Values from experiment

Nb (293 K) by measurement -> Young's modulus 100 GPa
Bi12SiO20 by measurement -> Young's modulus 84 GPa
Be by measurement -> Young's modulus 289.6 GPa
Cu (dynamic modulus) by measurement -> Young's modulus 125 GPa